Values from experiment

Researchers measured Cr3Ir (Pm-3n, A15) and found that its superconducting temperature is 0.83 K.

When Ti0.10Nb0.90 is measured, the superconducting temperature is 9.61 K.